Experimental results

| composition | monoclinic angle β [°], lab-measured |
|---|---|
| NaZn(BH4)3 (powder, P21/c, 298 K) | 101.69 |
| BaCu3(VO4)2(OH)2 (vesignieite) | 116.42 |
| Al2O3 (θ (β-Ga2O3 type), A2/m setting) | 104.5 |
| CoNa3P3O10(H2O)12 | 90 |
| BiVO4 | 90.38 |
| FePSe (arsenopyrite type, 298 K) | 112.9 |
| (LiBH4)(NH3BH3) (monoclinic) | 90.325 |
| LiCoF4 (monoclinic, 298 K) | 114.25 |
| KAl2(Si3AlO10)(OH)2 (muscovite, 973 K) | 95.74 |
| MoO3(H2O)2 (monoclinic) | 91.6 |
| K2Ca5(SO4)6(H2O) (görgeyite) | 113.3 |
| Fe3(PO4)2 (sarcopside) | 90.97 |
| Cs3BP2 | 109.77 |
| Na2CO3 (γ, incommensurately modulated, basic cell, 295 K) | 101.35 |
| Zn3BPO7 (monoclinic) | 119.8 |
| Mg4Ga4Ge3O16 (surinamite-type polytype, A2/a) | 109.29 |
| Bi6.3MoO12.45 (powder, monoclinic, pyrochlore-related) | 90.82 |
| Na4SrCeTi(Si8O22)F(H2O)5 (seidite-(Ce)) | 95.2 |
| Cs2CrCl5(H2O)4 | 106.04 |
| Fe3(SO4)4(H2O)22 (bilinite) | 100.3 |
| NaCu(CN)2(H2O)2 | 103.35 |
| (NH4)4(UO2)(CO3)3 | 96.43 |
| Pb4Sb6S13 (robinsonite, monoclinic) | 93.808 |
| Cu1.78S (roxbyite) | 90 |
| UO2MoO4(H2O)4 (umohoite) | 99.1 |
| KGd(WO4)2 (monoclinic) | 94.37 |
| CuMnF6 (monoclinic) | 92.1 |
| Na2Ca3B5O8(SO4)2Cl(OH)2 (heidornite) | 93.5 |
| P4S5 (α, monoclinic) | 111.66 |
| PbGeS3 (monoclinic) | 105.62 |
| Ag2SO3 | 120.7 |
| CaB4O7 (monoclinic) | 91.2 |